- ZrSiO4 (I41/amd, at 589 nm, zircon, mean of the principal indices): refractive index (measured) 1.952
- Bi4Ge3O12 (cubic): refractive index (measured) 2.11
- As2S3 (amorphous, at 3000 nm): refractive index (measured) 2.395
- NaCl (transparent region): refractive index (measured) 1.54
- Mg6(OH)8Si4O10 (at 589 nm, antigorite, least principal value): refractive index (measured) 1.56
- NH4H2PO4 (visible, at 590 or 630 nm, in the basal plane): refractive index (measured) 1.52
- InP (at 590.4 nm, 740 K): refractive index (measured) 3.7025
- Y2O3 (ceramic, at 589 nm, cubic, stabilised with 10% ThO2, hot pressed): refractive index (measured) 1.92
- Ti (polycrystal, at 476.9 nm): refractive index (measured) 1.75
- Te (film, nominal value): refractive index (measured) 5
- Ge25Se75 (amorphous, film, at 1550 nm): refractive index (measured) 2.35
- MgZn2 (at 620 nm): refractive index (measured) 1.9
- Si (at 1550 nm, 293 K): refractive index (measured) 3.4757
- (NH4)2Mn(SO4)2(H2O)6 (at 589 nm, monoclinic, least principal value): refractive index (measured) 1.48
- ZnSe (at 1064 nm): refractive index (measured) 2.48
- Fe4As2O11 (at 589 nm, angelellite): refractive index (measured) 2.2
- EuF2 (Fm-3m, fluorite): refractive index (measured) 1.555
- PbSO4 (at 656 nm, anglesite, least principal value, 293 K): refractive index (measured) 1.8698
- Zn0.5Mg0.5Ga2O4 (at 800 nm, spinel): refractive index (measured) 1.935
- PbSe (at 248 nm): refractive index (measured) 0.54
- NiCO3(H2O)6 (C2/c, at 589 nm, hellyerite, least principal value): refractive index (measured) 1.455
- Mg3Si2O5(OH)4 (at 589 nm, serpentine, least principal value): refractive index (measured) 1.55
- Y2O2S (P-3m1): refractive index (measured) 2.15
- Si (wavelengths 0.3-2.5 mm): refractive index (measured) 3.41